Reported measurements

- Ca0.922Ba0.300Mn0.923In1.570(PO4)3 (alluaudite type, mean of 8, partially occupied site, for Ca-O): bond length (experimental) 2.8163 Å
- AgMo6S8 (R-3, rhombohedral, shortest intracluster distance, within Mo3 triangle, for Mo-Mo): bond length (experimental) 2.706 Å
- U(BO3)2 (C2/c, one of three inequivalent B-O distances, for B-O): bond length (experimental) 1.377 Å
- CaHPO4 (average, for Ca-O): bond length (experimental) 2.46 Å
- La (α (hexagonal), for La-La): bond length (experimental) 3.739 Å
- SbOF (Pnma, L-SbOF, for Sb-F): bond length (experimental) 1.956 Å
- Nd (modified close-packed hexagonal, for Nd-Nd, 298 K): bond length (experimental) 3.628 Å